composition & method & activation energy of diffusion [kJ/mol] \\
\hline
Al2O3 (water diffusion, approximate value, for H2O) & experiment & 220 \\
ThO2 (for U, 2073 to 2273 K) & experiment & 319.9 \\
Fe2O3 (R-3c, polycrystal, hematite, 3He, natural, for He) & experiment & 157 \\
Ti0.951Co0.049 (for Ti) & experiment & 160.4 \\
NaBr (for Na, 744 to 1003 K) & experiment & 124.3 \\
Zr (β, chemical diffusion, 0-3.9 at.% Sn, for Sn, 1373 to 1573 K) & experiment & 150.7 \\
Be (for Cu, along c, 693 to 1273 K) & experiment & 199 \\
Sn (for In, along [100], 450 to 500 K) & experiment & 108 \\
Ta (for N) & experiment & 159 \\
Si (for As, 1300 to 1600 K) & experiment & 376 \\
LiF (for Li, 923 to 1073 K) & experiment & 205.6 \\
Hf (polycrystal, α, for Co, 1106 to 1798 K) & experiment & 95.46 \\